Laboratory data

## Cu (Fm-3m, fcc, bulk self-diffusion, for Cu)
Measured results
activation energy of diffusion: 197 kJ/mol

## Fe0.82V0.18 (polycrystal, paramagnetic range, for V, 1153 to 1473 K)
Measured results
activation energy of diffusion: 244.9 kJ/mol

## Ni (Fm-3m, fcc, for Ni)
Measured results
activation energy of diffusion: 298 kJ/mol

## NaCl (for Na)
Measured results
activation energy of diffusion: 155 kJ/mol

## Pt (fcc, first term of two-exponential fit, for Pt)
Measured results
activation energy of diffusion: 259.7 kJ/mol

## Fe (Im-3m, polycrystal, α, ferromagnetic, for P, 932 to 1057 K)
Measured results
activation energy of diffusion: 332 kJ/mol

## Ni0.781Cr0.219 (for Ni, 1313 to 1548 K)
Measured results
activation energy of diffusion: 285.5 kJ/mol

## Fe0.9957Mn0.0043 (polycrystal, fcc, for Ni)
Measured results
activation energy of diffusion: 282.4 kJ/mol

## Ti (β, for Ti, 1173 to 1853 K)
Measured results
activation energy of diffusion: 152.8 kJ/mol

## Al6Si2O13 (mullite, for O, 1373 to 1573 K)
Measured results
activation energy of diffusion: 397 kJ/mol

## Al (approximate value, for Cu)
Measured results
activation energy of diffusion: 136 kJ/mol

## Al (chemical diffusion, up to solubility limit, for Li, 690 to 870 K)
Measured results
activation energy of diffusion: 139.5 kJ/mol

## Mg (P63/mmc, hcp, for Mg, along c, 775 to 906 K)
Measured results
activation energy of diffusion: 139 kJ/mol

## Nb (low hydrogen concentration, for D, 148 to 573 K)
Measured results
activation energy of diffusion: 12.3 kJ/mol

## SiO2 (quartz, dry, for O)
Measured results
activation energy of diffusion: 222 kJ/mol

## Al0.206Fe0.794 (polycrystal, for Co)
Measured results
activation energy of diffusion: 251.2 kJ/mol

## ZnS (for Zn, 1170 to 1200 K)
Measured results
activation energy of diffusion: 147 kJ/mol

## Al (for Cu, 623 to 903 K)
Measured results
activation energy of diffusion: 126.4 kJ/mol

## Ni (above 631 K, for H)
Measured results
activation energy of diffusion: 40.5 kJ/mol

## Cu0.39Zn0.61 (γ, chemical interdiffusion coefficient, for Zn, 648 to 923 K)
Measured results
activation energy of diffusion: 91.7 kJ/mol

## AgCl (for In, 573 to 643 K)
Measured results
activation energy of diffusion: 154.5 kJ/mol

## Cu0.798Sn0.202 (polycrystal, for Cu, 897 to 1003 K)
Measured results
activation energy of diffusion: 82 kJ/mol

## CaTiSiO5 (titanite, orientation given as //(100), in air, for Pb, 923 to 1300 K)
Measured results
activation energy of diffusion: 328.5 kJ/mol

## Li (polycrystal, for Hg, 331 to 447 K)
Measured results
activation energy of diffusion: 59.37 kJ/mol

## Cd (for Cd, 403 to 553 K)
Measured results
activation energy of diffusion: 80 kJ/mol

## Cr0.2Ni0.8 (polycrystal, for Ni, 1123 to 1473 K)
Measured results
activation energy of diffusion: 259 kJ/mol

## Ti (alpha, for Ni, in the basal plane, 877 to 1100 K)
Measured results
activation energy of diffusion: 142 kJ/mol

## Ni0.76Al0.24 (ordered Ni3Al, interdiffusion, Boltzmann-Matano, for Al)
Measured results
activation energy of diffusion: 276 kJ/mol

## Ni0.9Cr0.1 (for Ni)
Measured results
activation energy of diffusion: 293 kJ/mol

## Cd (P63/mmc, for Cd, along c, 420 to 587 K)
Measured results
activation energy of diffusion: 77.9 kJ/mol

## Cu0.99Zn0.01 (α, chemical interdiffusion coefficient, for Zn, 1053 to 1188 K)
Measured results
activation energy of diffusion: 167.5 kJ/mol

## Zn (P63/mmc, hcp, self-diffusion, for Zn, along c)
Measured results
activation energy of diffusion: 91.6 kJ/mol